{"formula": "LiF (from 2d of (200))", "source": "lab-measured", "unit cell": "a = 4.03 Å"}
{"formula": "PuP (Fm-3m, NaCl type)", "source": "lab-measured", "unit cell": "a = 5.66 Å"}
{"formula": "Sc2(SeO4)3 (monoclinic)", "source": "lab-measured", "unit cell": "a = 8.9 Å, b = 9.21 Å, c = 15.18 Å"}
{"formula": "Fe7S8 (monoclinic pyrrhotite)", "source": "lab-measured", "unit cell": "a = 11.9 Å, b = 6.86 Å, c = 22.79 Å"}
{"formula": "Ta2C (ε-Fe3N type)", "source": "lab-measured", "unit cell": "a = 3.1 Å, c = 4.94 Å"}
{"formula": "Mg3V2O8 (powder, orthorhombic)", "source": "lab-measured", "unit cell": "a = 6.05 Å, b = 11.44 Å, c = 8.33 Å"}
{"formula": "NaBSi2O5(OH)2 (searlesite)", "source": "lab-measured", "unit cell": "c = 4.89 Å"}
{"formula": "YFeO3 (orthorhombic)", "source": "lab-measured", "unit cell": "a = 5.28 Å, b = 5.59 Å, c = 7.6 Å"}
{"formula": "CdAl2Te4 (defect chalcopyrite, structure assignment marked uncertain, 298 K)", "source": "lab-measured", "unit cell": "a = 6.01 Å, c = 12.21 Å"}
{"formula": "LaMnO3.165 (rhombohedral distorted perovskite, hexagonal axes)", "source": "lab-measured", "unit cell": "a = 5.51 Å, c = 13.33 Å"}
{"formula": "Pd2Zn (Pm-3m, B2, phase stable above about 600 C)", "source": "lab-measured", "unit cell": "a = 3.05 Å"}
{"formula": "Cr2(SO4)3 (R-3, hexagonal)", "source": "lab-measured", "unit cell": "a = 8.13 Å, c = 21.94 Å"}
{"formula": "CeO1.1F0.9 (Fm-3m, cubic fluorite)", "source": "lab-measured", "unit cell": "a = 5.68 Å"}
{"formula": "Na2CO3(H2O)10 (natron)", "source": "lab-measured", "unit cell": "a = 12.83 Å, b = 9.03 Å, c = 13.44 Å"}
{"formula": "Ca(H2O)6I2 (P321)", "source": "lab-measured", "unit cell": "a = 8.4 Å, c = 4.25 Å"}
{"formula": "Sn2Co3SSe (rhombohedral)", "source": "lab-measured", "unit cell": "a = 5.4 Å, c = 13.49 Å"}